Laboratory data

composition & method & microindentation hardness [GPa] \\
\hline
Cu2GeTe3 (298 K) & experiment & 2.89 \\